Na2HAsO4(H2O)12 (monoclinic, third principal value) | measured | static permittivity 5.3
KCl0.47Br0.53 (at 100 kHz, 298 K) | measured | static permittivity 5
SiO2 (quartz, unclamped, in the basal plane) | measured | static permittivity 4.5
SiO2 (amorphous, film, epitaxially deposited oxide, at 1 MHz) | measured | static permittivity 3.5
ZnTe (F-43m, zincblende) | measured | static permittivity 9.1
BaF2 (at 2 MHz) | measured | static permittivity 7.3
Mn(NH4)2(SO4)2(H2O)6 (third principal value, monoclinic crystal) | measured | static permittivity 4.6
LiH (Fm-3m, NaCl type) | measured | static permittivity 13
Pb0.4Ca0.6Fe0.475Nb0.475Sn0.05O3 (ceramic, at microwave frequency) | measured | static permittivity 78
HgI2 (at 5 K or lower, in the basal plane, 5 K) | measured | static permittivity 26
SrF2 (Fm-3m, fluorite, 200 K) | measured | static permittivity 6.3
Sn2P2S6 (ferroelectric, eps11, at 1 kHz, Te-doped crystal, along x-axis, 298 K) | measured | static permittivity 280
Ca3CoNb2O9 (ceramic, at microwave frequency) | measured | static permittivity 29
Ca(In0.5Ta0.5)O3 (ceramic, perovskite, microwave frequency) | measured | static permittivity 24
Ba2Ti9O20 (ceramic, approximate, at microwave frequency) | measured | static permittivity 40
NiO (Fm-3m, cubic) | measured | static permittivity 12
KNbO3 (orthorhombic mm2, clamped, along x3) | measured | static permittivity 24
SiO2 (amorphous, low frequency (e.g. 60 Hz or 1 kHz)) | measured | static permittivity 3.8
Al2O3 (representative value, low audio frequency, 298 K) | measured | static permittivity 8.8
BaGa2Si2O8 (ceramic, microwave frequency) | measured | static permittivity 7.6
Ba6Nb4TiO18 (ceramic, microwave frequency) | measured | static permittivity 45
NaClO3 (constant stress) | measured | static permittivity 5.8
Ce2(WO4)3 (ceramic, microwave frequency) | measured | static permittivity 10
EuTiTaO6 (ceramic, aeschynite, at microwave frequency) | measured | static permittivity 41